Measured properties

Measurements on PbFe0.66W0.33O3 (perovskite, relaxor transition, approximate) yield a ferroelectric Curie temperature of 180 K. Measurements on PbZrO3 (perovskite, antiferroelectric to paraelectric transition) yield a ferroelectric Curie temperature of 503 K. Measurements on BaTiO3 (ceramic, cubic-tetragonal transition, on heating) yield a ferroelectric Curie temperature of 399.8 K. By experiment, one obtains for Zn0.91Li0.09O (P63mc, ceramic, wurtzite) a ferroelectric Curie temperature of 470 K. By experiment, one obtains for YMn2O5 (improper, magnetically driven) a ferroelectric Curie temperature of 38 K. By experiment, one obtains for Ba2KTa5O15 (tungsten bronze) a ferroelectric Curie temperature of 60 K. By experiment, one obtains for PbZrO3 (approximate; narrow ferroelectric phase just below, antiferroelectric at lower temperature) a ferroelectric Curie temperature of 500 K. By experiment, one obtains for SnTe (monolayer, in-plane ferroelectricity, on graphitised 6H-SiC, in the basal plane) a ferroelectric Curie temperature of 270 K.